Task: give the experimental result for PbI2 (n=1 exciton line forming the absorption edge, E perpendicular to c, reflectivity, 77 K).
Answer: optical gap 2.5 eV

Task: give the experimental result for TiO2 (I41/amd, powder, anatase, doped with 0.7% V, diffuse reflectance).
Answer: optical gap 3.03 eV

Q: What optical gap has been measured for Ga2O3 (film, about 4.1 nm thick, printed from liquid Ga)?
A: 4.8 eV.

Q: What optical gap has been measured for SnO2 (film, ALD film, deposited near 100 C, optical transmission)?
A: 3.8 eV.

Q: What optical gap has been measured for CdS (film, cubic (zincblende), chemical bath deposited on glass, annealed in N2 at 250 C, optical transmission and reflection, 298 K)?
A: 2.38 eV.

Q: What optical gap has been measured for TlCl (approximate one-photon absorption edge)?
A: 3.5 eV.

Task: give the experimental result for MnPSe3.
Answer: optical gap 2.5 eV

Task: give the experimental result for As2Se3 (amorphous, optical absorption, 300 K).
Answer: optical gap 1.8 eV

Task: give the experimental result for Mg2Sn (absorption edge extrapolation, 85 K).
Answer: optical gap 0.3 eV

Task: give the experimental result for P (black phosphorus, trilayer, optical absorption).
Answer: optical gap 0.83 eV

Task: give the experimental result for As34.25Se65.75 (amorphous, photon energy where absorption coefficient is about 8 cm-1, optical transmission, 298 K).
Answer: optical gap 1.53 eV

Task: give the experimental result for CdO (film, 0.5 M% Cr-doped, SILAR-grown).
Answer: optical gap 2.87 eV

Task: give the experimental result for SnS (film, orthorhombic, direct, p-type, polycrystalline film, Tauc plot).
Answer: optical gap 1.28 eV

Task: give the experimental result for Fe2O3 (crystalline phase).
Answer: optical gap 1.9 eV

Task: give the experimental result for ZnO (P63mc, film, wurtzite, direct, doped 0.2 at.% Er, sputtered at 275 C, optical absorption).
Answer: optical gap 3.34 eV

Task: give the experimental result for ZnO (bulk absorption).
Answer: optical gap 3.3 eV

Q: What optical gap has been measured for CuInSe2 (film, slightly Cu-poor, Cu/(In+Ga) 0.8-0.9)?
A: 1.04 eV.

Task: give the experimental result for Pb4SeBr6 (reflection spectra).
Answer: optical gap 1.6 eV

Q: What optical gap has been measured for MoO3 (film, orthorhombic, direct Tauc plot, UV-visible absorption)?
A: 3.3 eV.

Q: What optical gap has been measured for TiO2 (film, micro-arc oxidation film, undoped, diffuse reflectance)?
A: 3.39 eV.

Q: What optical gap has been measured for GaAs (amorphous, film, flash evaporated at 100 K, annealed at 525 K)?
A: 1.15 eV.

Q: What optical gap has been measured for Pb0.94Sn0.06S (n-type, 1% Sb-doped, infrared diffuse reflectance)?
A: 0.35 eV.

Task: give the experimental result for Mg0.56Zn0.44O (film, cubic, direct, film on quartz, transmission, 298 K).
Answer: optical gap 5.85 eV

Task: give the experimental result for TaO2F (powder, diffuse reflectance).
Answer: optical gap 4.1 eV